formula & method & unit cell \\
\hline
Ca2B4O4(OH)7Cl(H2O)7 (hydrochlorborite) & experiment & a = 22.78 Å, b = 8.74 Å, c = 17.07 Å \\
Ho2Co3Ge5 (Lu2Co3Si5 type) & experiment & a = 9.62 Å, b = 11.8 Å, c = 5.69 Å \\
GdCo4B & experiment & a = 5.03 Å, c = 6.88 Å \\
BaNd2S4 (CaFe2O4 type) & experiment & a = 12.29 Å, b = 14.78 Å, c = 4.14 Å \\
Ca2Lu8Si6O26 (apatite) & experiment & a = 9.28 Å, c = 6.68 Å \\
KMgF3 (E2_1 (perovskite type)) & experiment & a = 4.01 Å \\
Ag1.55Cu0.45S (jalpaite, tetragonal, form III, 298 K) & experiment & a = 8.67 Å, c = 11.76 Å \\
Ag2CdGeS4 (orthorhombic, Pna2_1) & experiment & a = 13.74 Å, b = 8.04 Å, c = 6.59 Å \\
Na3AlF6 (cryolite) & experiment & a = 5.4 Å, b = 5.6 Å, c = 7.76 Å \\
BaAl4 (I4/mmm, Al4Ba type) & experiment & a = 4.57 Å, c = 11.25 Å \\
Pu (δ', face-centred tetragonal cell, 738 K) & experiment & a = 4.7 Å, c = 4.49 Å \\
Rb0.33WO3 (P63/mcm, hexagonal tungsten bronze) & experiment & a = 7.39 Å, c = 7.56 Å \\
K2La2Ti3O10 (I4/mmm, Ruddlesden-Popper type) & experiment & a = 3.88 Å, c = 29.82 Å \\
SiC (P63mc, 4H, zero Al content, trace impurities possible) & experiment & c = 10.08 Å \\
Nd0.5Eu0.5Ba2Cu3O6.76 (powder, 293 K) & experiment & a = 3.86 Å, b = 3.91 Å, c = 11.76 Å \\
KMnF3 (P4/mbm, tetragonal distorted perovskite, 50 K) & experiment & a = 5.89 Å, c = 8.35 Å \\
BaFe1.87Co0.13As2 (I4/mmm) & experiment & a = 3.96 Å, c = 12.99 Å \\
HoMn2 (Fd-3m, C15, 298 K) & experiment & a = 7.53 Å \\
Mg (P63/mmc, polycrystal, hcp, minor phase in as-cast Mg-Ni-Cu(-Y) alloy) & experiment & c = 5.21 Å \\
FeV2O4 (Fd-3m, cubic spinel, 298 K) & experiment & a = 8.45 Å \\
YB2 (P6/mmm, AlB2 type) & experiment & c = 3.84 Å \\
Ca(VO)Si4O10(H2O)4 (cavansite) & experiment & a = 9.79 Å, b = 13.64 Å, c = 9.63 Å \\
Ba5Si8O21 (monoclinic) & experiment & a = 32.66 Å \\
AgMnPb3Sb5S12 (powder, uchucchacuaite, pseudo-orthorhombic cell) & experiment & a = 12.67 Å, b = 19.34 Å, c = 4.38 Å \\